Reported measurements

## InSb (zinc blende, 298 K)
Experimental results
hole mobility: 0.07 m²/(V s)

## InSb (lightly doped, 298 K)
Experimental results
hole mobility: 0.13 m²/(V s)

## InAs (F-43m, zincblende, 293 K)
Experimental results
hole mobility: 0.026 m²/(V s)

## AgBr (photoexcited carriers, impurity-limited, sample dependent, Hall, 4.2 K)
Experimental results
hole mobility: 3.5 m²/(V s)